Pb2TiOF(SeO3)2Cl is a wide-gap material. Its band gap is about 3.34 eV. Consider NaCl, which has a band gap of 8.7 eV.